Measured properties

NaBrO3 (293 K) was studied experimentally, and its piezoelectric coefficient d14 equals 2.7 pC/N.
SiO2 (quartz, left-handed quartz, IRE sign convention) was studied experimentally, and its piezoelectric coefficient d14 equals 0.73 pC/N.
La3Ga5.5Ta0.5O14 (langatite) was studied experimentally, and its piezoelectric coefficient d14 equals -2.81 pC/N.
SiO2 (quartz, left-handed quartz; sign negative for right-handed) was studied experimentally, and its piezoelectric coefficient d14 equals 0.73 pC/N.
ZnSO4(H2O)7 was studied experimentally, and its piezoelectric coefficient d14 equals -1.9 pC/N.
La3Ga5GeO14 was studied experimentally, and its piezoelectric coefficient d14 equals -5.51 pC/N.
As measured, SiO2 (quartz) is found to have a piezoelectric coefficient d14 of -0.72 pC/N.
As measured, NH4H2PO4 (point group -42m, x1 along 2-fold axis) is found to have a piezoelectric coefficient d14 of 1.7 pC/N.